Reported measurements

KMg3AlSi3O10(OH)2 (phlogopite, at 1 MHz, approximate, natural mica) by measurement -> static permittivity 6
HCl (Fm-3m, β, 158.9 K) by measurement -> static permittivity 15.2
BaTiO3 (film, at 100 Hz, loss 11%, oriented hydrothermal film on stainless steel) by measurement -> static permittivity 570
Al2O3 (ceramic, at 8.5 GHz, 293 K) by measurement -> static permittivity 9.4
PbTiO3 (film, c-axis-oriented epitaxial film 1-2 um thick, sputtered on SrTiO3(100), along c) by measurement -> static permittivity 110
Cs2CO3 (at 0.2 MHz, 291 K) by measurement -> static permittivity 6.53
Dy2O3 (polycrystal, 298 K) by measurement -> static permittivity 13.1
Ba4Nd8.4Bi0.933Ti18O54 (ceramic, at microwave frequencies) by measurement -> static permittivity 83
Ge (300 K) by measurement -> static permittivity 15.8
SiO2 (amorphous, at 10 GHz, silica fiber) by measurement -> static permittivity 3.78
SiC by measurement -> static permittivity 9
Al2O3 (ceramic, at 1 MHz, 99.5 wt% pure) by measurement -> static permittivity 9.7
Li2TiO3 (ceramic, rock salt structure, microwave frequency) by measurement -> static permittivity 22
LiNbO3 (clamped, congruent, doped 2.5 mol% ZrO2, in the basal plane, 298 K) by measurement -> static permittivity 59
CaYAlO4 (ceramic, microwave frequency (GHz)) by measurement -> static permittivity 18.9
Ba3ZnTa2O9 (ceramic, perovskite, at about 12 GHz) by measurement -> static permittivity 30
Sr7Ce2Ti10O31 (ceramic, at microwave frequency) by measurement -> static permittivity 157
Ta2O5 (film, 298 K) by measurement -> static permittivity 23
KAlSi2O6 (leucite) by measurement -> static permittivity 6.8
BaBi2Ta2O9 (film, orthorhombic layered perovskite, 10% excess Bi, annealed at 700 C, at 100 kHz) by measurement -> static permittivity 282.6
MnWO4 (at 5 to 500 kHz, along b, 298 K) by measurement -> static permittivity 14.3
Bi0.5Na0.5Ti0.97Mn0.03O3 (film, perovskite, at 100 kHz, sol-gel film on LaNiO3/Si, 298 K) by measurement -> static permittivity 401.9
KI (at 2 MHz) by measurement -> static permittivity 4.94
PbSe (low frequency, 300 K) by measurement -> static permittivity 206
SrTiO3 (298 K) by measurement -> static permittivity 332
AlN (ceramic, at 1 MHz, sintered with Y2O3-CaO additive) by measurement -> static permittivity 8.9
Pb(Zn0.3067Nb0.6133Ti0.08)O3 (constant stress, poled along [001], along [001]) by measurement -> static permittivity 7000
FeCO3 (siderite, long-wave electrical value, in the basal plane) by measurement -> static permittivity 7.9
Na0.52K0.4375Li0.0425Nb0.9175Sb0.04Ta0.0425O3 (ceramic, perovskite, at 10 kHz) by measurement -> static permittivity 1644
BeO (ceramic, at 1 GHz, 99.5% BeO, 2.9 g/cm3, 298 K) by measurement -> static permittivity 6.5
Bi12SiO20 (I23, ceramic, sillenite, microwave frequency, about 97% dense) by measurement -> static permittivity 37.6
Ba(Y0.5Nb0.5)O3 (ceramic, microwave frequency) by measurement -> static permittivity 37